[measured] ZnO (film, after 600 C 1 h air anneal, absorption edge, optical transmittance): optical gap = 3.2 eV
[measured] SrBi2O6 (diffuse reflectance): optical gap = 1.9 eV
[measured] Mg0.01Zn0.99O (P63mc, film, wurtzite, transmittance Tauc plot): optical gap = 3.4 eV
[measured] Ga2O3 (β, absorption edge, E parallel to c, polarized optical absorption, along c): optical gap = 4.7 eV
[measured] NiS1.99 (direct, 300 K): optical gap = 0.4 eV
[measured] CdGa2Se4 (I-4, film, defect chalcopyrite, direct, optical absorption): optical gap = 2.5 eV
[measured] HfO2 (approximate value, optical absorption): optical gap = 5.6 eV
[measured] ZnO (P63mc, film, wurtzite, direct, spin-coated sol-gel film annealed at 400 C, Tauc plot): optical gap = 3.2 eV
[measured] Ag2In2SiS6 (300 K): optical gap = 2.0 eV
[measured] La2S3 (I41/acd, β, direct, fundamental absorption edge): optical gap = 2.6 eV
[measured] Ca5In2Sb6 (Pbam, Ca5Ga2As6 type, optical absorption): optical gap = 0.6 eV
[measured] NiO (film, 20 nm thick, DC sputtered at 16.67% O2, annealed in O2 at 500 °C, UV-Vis-NIR spectrophotometry, 298 K): optical gap = 4.1 eV